In the laboratory, NiSO4(H2O)6 (at 656 nm, α, along c) shows a refractive index of 1.4844. According to lab measurements, Al2O3 (R-3c, at 10990 nm, corundum, in the basal plane, 298 K) has a refractive index of 0.27. In the laboratory, NaSbO3 (powder, commercial grade, about 95% pure) shows a refractive index of 1.75. According to lab measurements, Y3Al5O12 (garnet, Yb-doped laser crystal) has a refractive index of 1.83. According to lab measurements, HfOCl2(H2O)8 (at 589 nm, in the basal plane, 298 K) has a refractive index of 1.557. In the laboratory, BaTiO3 (tetragonal, typical value, along c, 303 K) shows a refractive index of 2.365. According to lab measurements, CaF2 (at 589 nm) has a refractive index of 1.43. In the laboratory, PbMoO4 (at 630 nm) shows a refractive index of 2.4.